Gd3Sc2Ga3O12 (Nd,Cr-codoped) by measurement -> thermal conductivity 6 W/(m K)
TaC (ceramic, 298 K) by measurement -> thermal conductivity 22 W/(m K)
Mg2Al4Si5O18 (ceramic, cordierite, bulk density 2.3 g/cm3, 0-1% water absorption, 293 K) by measurement -> thermal conductivity 3.2 W/(m K)
Mg (473 K) by measurement -> thermal conductivity 167 W/(m K)
Sn (solder) by measurement -> thermal conductivity 63 W/(m K)
Cs (solid at the melting point) by measurement -> thermal conductivity 36 W/(m K)
Lu (in the basal plane, 300 K) by measurement -> thermal conductivity 14 W/(m K)
Cu6Ge2SnSe9 (B3) by measurement -> thermal conductivity 3 W/(m K)
BN (hexagonal, pyrolytic BN, along a, 473 K) by measurement -> thermal conductivity 80 W/(m K)
W (80 K) by measurement -> thermal conductivity 230 W/(m K)
Sb2Te3 (bulk) by measurement -> thermal conductivity 1.3 W/(m K)
U (300 K) by measurement -> thermal conductivity 22 W/(m K)
Si (1273 K) by measurement -> thermal conductivity 26 W/(m K)
Fe2VAl (total, unsubstituted alloy) by measurement -> thermal conductivity 26 W/(m K)
Na0.99Ca0.01Al1.01Si2.99O8 (polycrystal, plagioclase (albite), average over crystal orientations, 298 K) by measurement -> thermal conductivity 2.3 W/(m K)
Al2O3 (ceramic, nominal 99.5% Al2O3, specific gravity 3.89, 673 K) by measurement -> thermal conductivity 12 W/(m K)
C (Fd-3m, diamond, synthetic, isotopically enriched 99.9% 12C, 296 K) by measurement -> thermal conductivity 3320 W/(m K)
MgO (773 K) by measurement -> thermal conductivity 13 W/(m K)
SiC (pure, 1200 K) by measurement -> thermal conductivity 90 W/(m K)
SiC (ceramic, hot-pressed, 1 wt% BeO additive, 2% porosity, 573 K) by measurement -> thermal conductivity 120 W/(m K)
BN (polycrystal, hexagonal, pyrolytic BN, textured, along a, 1088 K) by measurement -> thermal conductivity 63 W/(m K)
KNO3 (polycrystal, pressed at 8000 atm, 83 K) by measurement -> thermal conductivity 1.7 W/(m K)
TiN (film, 298 K) by measurement -> thermal conductivity 34 W/(m K)
Al2O3 (ceramic, bulk density 3.8 g/cm3) by measurement -> thermal conductivity 21 W/(m K)